Experimental results

composition & method & breakdown field [MV/cm] \\
\hline
Ga2O3 (film, as-grown 100 nm photoelectrochemical oxide on n-GaN, forward bias, 298 K) & experiment & 2.8 \\
KF (rms optical field, 30 ps laser pulses, bulk) & experiment & 8.34 \\
Si (Fd-3m, diamond, 300 K) & experiment & 0.3 \\
KCl (average of several sources, depends on thickness and test geometry, 298 K) & experiment & 1 \\
ZnS (film, evaporated film about 1 um thick) & experiment & 1.7 \\
Si (maximum reported value, 300 K) & experiment & 0.3 \\
BeO (ceramic) & experiment & 0.106 \\
Al2O3 (polycrystal, 99.99% pure) & experiment & 0.152 \\
InP (F-43m, zincblende, 300 K) & experiment & 0.5 \\
SiO2 (amorphous, film, laser CVD film deposited at 440 C on Si) & experiment & 7.9 \\
Si3N4 (amorphous, 300 K) & experiment & 5 \\
NaF (along [100], 298 K) & experiment & 2.4 \\
TiO2 (film) & experiment & 3.2 \\
Ge (n-type, approximate onset of avalanche multiplication, derived via small-area contact theory) & experiment & 0.06 \\
SiO2 (quartz, 0.005 cm thick, 293 K) & experiment & 6 \\
Si3N4 (amorphous, film, CVD from SiCl4 and NH3) & experiment & 8 \\